Values from experiment

CaAl2Si2O8 (anorthite) by measurement -> linear thermal expansion coefficient 5.4 10⁻⁶/K
Dy (P63/mmc, hcp (A3), along c, 297 K) by measurement -> linear thermal expansion coefficient 15.6 10⁻⁶/K
HfW2O8 (ceramic, mean across alpha-beta transition, 298 to 873 K) by measurement -> linear thermal expansion coefficient -11.46 10⁻⁶/K
WC (hexagonal, 293 to 1273 K) by measurement -> linear thermal expansion coefficient 3.84 10⁻⁶/K